Measurements on La0.1Ce0.1Pr0.3Nd0.3Sm0.2O0.5F0.5BiS2 (P4/nmm, layered P4/nmm) yield a superconducting temperature of 4.7 K.
Measurements on TlBa2Ca2Cu3O9 yield a superconducting temperature of 135 K.
Measurements on YBa2(Cu0.984Zn0.016)3O7 yield a superconducting temperature of 73 K.
Measurements on Mo0.62Re0.38 (film, A15, sputtered, metastable, mostly A15 film) yield a superconducting temperature of 15 K.
Measurements on TlBa2Ca0.8Nd0.2Cu2O7 (1212) yield a superconducting temperature of 100 K.
Measurements on Mo0.221Re0.222Ru0.278Pd0.102Pt0.183 (hcp) yield a superconducting temperature of 1.64 K.
By experiment, one obtains for UBe13 (zero field, entropy-conservation analysis, Al-flux grown) a superconducting temperature of 0.81 K.
Measurements on YBa2Cu3O7 (film, pulsed laser deposited) yield a superconducting temperature of 90 K.